Measured properties

Experiments find that AgSbS2 (below 653 K) has a temperature slope of the gap of -1.96 meV/K. Experiment gives SrTiO3 (perovskite, nominally undoped, linear coefficient) a temperature slope of the gap of -0.5 meV/K.